[experimental] SiO2 (amorphous, fused silica, neutron irradiated, 1.71e19 n/cm2): density = 2.24 g/cm³
[experimental] K2BaThO4 (Fm-3m, disordered NaCl type, X-ray density): density = 5.47 g/cm³
[experimental] Hg2Ba2YCu2O7.55 (from unit cell volume and mass): density = 7.804 g/cm³
[experimental] (NH4)2SO4 (mascagnite, specific gravity): density = 1.768 g/cm³
[experimental] Pt0.7976Ir0.2024 (polycrystal, annealed): density = 21.63 g/cm³
[experimental] Ag (cubic): density = 10.6 g/cm³
[experimental] MgCO3 (R-3c, magnesite): density = 3.01 g/cm³
[experimental] Cu2Cl(OH)3 (atacamite, specific gravity): density = 3.8 g/cm³
[experimental] CaCO3 (R-3c, calcite, X-ray density): density = 2.71 g/cm³
[experimental] Na2HAsO4(H2O)7 (printed as specific gravity): density = 1.87 g/cm³
[experimental] Li2Ba6CdSn4S16 (cubic): density = 4.079 g/cm³
[experimental] BaF2: density = 4.828 g/cm³
[experimental] Na (initial density of shock-wave samples): density = 0.971 g/cm³
[experimental] Se (monoclinic (red)): density = 4.5 g/cm³
[experimental] LaSi2 (tetragonal): density = 5 g/cm³
[experimental] MnSeO3(H2O)2 (P21/c): density = 3.143 g/cm³
[experimental] LuSi: density = 8.461 g/cm³
[experimental] As4S (duranusite): density = 4.53 g/cm³
[experimental] Sb2O3 (printed as specific gravity): density = 5.67 g/cm³
[experimental] Y3Al5O12 (Ia-3d, garnet, undoped, colorless): density = 4.56 g/cm³
[experimental] Mo2C: density = 9 g/cm³
[experimental] MgCO3 (magnesite): density = 2.958 g/cm³
[experimental] WCl6 (hexagonal, given as specific gravity): density = 3.52 g/cm³
[experimental] MnTiF6(H2O)6 (R-3m): density = 2.07 g/cm³